Reported measurements

compound & method & bulk modulus [GPa] \\
\hline
CaCO3 (R-3c, calcite) & experiment & 67 \\
V3Ge (A15, adiabatic, 4 K) & experiment & 176.7 \\
H2O (ice I, adiabatic, 270 K) & experiment & 8.73 \\
CuZn (adiabatic, 298 K) & experiment & 116.2 \\
NH4Cl (solid, from single-crystal elastic constants, cubic, 298 K) & experiment & 17.8 \\
In (298 K) & experiment & 39.3 \\
Fe3C (cementite, ferromagnetic state, equation of state fit, 300 K) & experiment & 179.4 \\
KI (Fm-3m, NaCl structure, 298 K) & experiment & 12.2 \\
Au (Fm-3m, isothermal) & experiment & 166.7 \\
Zr3Al3C5 (ceramic) & experiment & 202 \\
Ce0.5Sm0.5O1.75 (powder, hybrid fluorite/C-type) & experiment & 156 \\
KCl0.205Br0.795 (Fm-3m, rock salt, adiabatic, from single-crystal constants, 298 K) & experiment & 15.91 \\